## Mg4TaNb0.975V0.025O9 (ceramic, corundum-type, at microwave frequencies)
Experimental results
static permittivity: 12

## ZnO (film, along a)
Experimental results
static permittivity: 8.5

## SiC (15R, in the basal plane, 300 K)
Experimental results
static permittivity: 9.66

## Nd2ZnTiO6 (ceramic, at 8.5 GHz)
Experimental results
static permittivity: 31.6

## ZrO2 (film, made by vacuum evaporation or metal-organic decomposition)
Experimental results
static permittivity: 25

## CdS (hexagonal)
Experimental results
static permittivity: 8.9

## BaNd0.8Sm1.2Ti5O14 (ceramic, at microwave frequency)
Experimental results
static permittivity: 71.8

## Al2O3 (R-3c, ceramic, corundum, at 10 GHz, 99.9% pure, 1-6 um grains, 298 K)
Experimental results
static permittivity: 9.8

## InP (at 1 GHz)
Experimental results
static permittivity: 12.4

## Ca4.36Zn0.64Nb2TiO12 (ceramic, microwave frequency (about 4 GHz))
Experimental results
static permittivity: 43

## Al2O3 (ceramic, at 6 GHz, rectangular cavity, 99% alumina, 298 K)
Experimental results
static permittivity: 9.48

## Ca0.3Li0.35Sm0.35TiO3 (ceramic, at microwave frequency)
Experimental results
static permittivity: 114

## BaTi3Nb4O17 (ceramic, at 4 GHz)
Experimental results
static permittivity: 56

## Al0.45Y1.55O3 (film, at 10 kHz, solution-processed, annealed at 400 C, 298 K)
Experimental results
static permittivity: 19.5

## SiO2 (quartz, ST cut, x propagation, SAW substrate value)
Experimental results
static permittivity: 4.5

## C (Fd-3m, polycrystal, diamond, CVD, at 1 MHz)
Experimental results
static permittivity: 5.7